Experimental results

NaCl (ruby gauge pressures, no curvature detected) | lab-measured | pressure derivative of the bulk modulus 6
Fe3O4 (Fd-3m, powder, magnetite, isothermal, third-order Birch-Murnaghan) | lab-measured | pressure derivative of the bulk modulus 4.5
MgO (isothermal, from equation-of-state fit, 300 K) | lab-measured | pressure derivative of the bulk modulus 4.2
LuLiF4 (I41/a, powder, scheelite, Birch-Murnaghan fit, 298 K) | lab-measured | pressure derivative of the bulk modulus 5.6
Cr2SiO4 | lab-measured | pressure derivative of the bulk modulus 8.3
MnO (Fm-3m, rocksalt (B1), Eulerian finite-strain fit) | lab-measured | pressure derivative of the bulk modulus 4.8
BeO (P63mc, polycrystal, bromellite, adiabatic modulus, 298 K) | lab-measured | pressure derivative of the bulk modulus 5.5
Ca (isothermal) | lab-measured | pressure derivative of the bulk modulus 2.5
MgO (isothermal, from equation-of-state fit, 300 K) | lab-measured | pressure derivative of the bulk modulus 4
C (Fd-3m, diamond) | lab-measured | pressure derivative of the bulk modulus 4
ZnS (F-43m, B3, 10 µm grains, Birch-Murnaghan fit, 0 to 9 GPa) | lab-measured | pressure derivative of the bulk modulus 7
MgO (Fm-3m, rock salt, isothermal modulus, 298 K) | lab-measured | pressure derivative of the bulk modulus 4.3
MgO (magnesiowustite, isothermal) | lab-measured | pressure derivative of the bulk modulus 4.1
Mg2SiO4 (Pnma, α, olivine, data to 16.2 GPa) | lab-measured | pressure derivative of the bulk modulus 4.2
BaTe | lab-measured | pressure derivative of the bulk modulus 7
KBr (Fm-3m, rock salt, isothermal modulus, 300 K) | lab-measured | pressure derivative of the bulk modulus 5.4
MgO (isothermal) | lab-measured | pressure derivative of the bulk modulus 3.9
RbI (B1, low-pressure phase) | lab-measured | pressure derivative of the bulk modulus 4.8
Al2O3 (R-3c, corundum) | lab-measured | pressure derivative of the bulk modulus 3.9
Bi | lab-measured | pressure derivative of the bulk modulus 2.4
Mg2GeO4 (Fd-3m, spinel, 298 K) | lab-measured | pressure derivative of the bulk modulus 4.1
NaBr | lab-measured | pressure derivative of the bulk modulus 4.2
HgI2 (orthorhombic) | lab-measured | pressure derivative of the bulk modulus 10
Ag | lab-measured | pressure derivative of the bulk modulus 6.8